| formula | unit cell, measured |
|---|---|
| HfGe2 (ZrSi2 type) | a = 3.815 Å, c = 3.779 Å |
| Zn(OH)2 (ε) | a = 5.16 Å, b = 8.53 Å, c = 4.92 Å |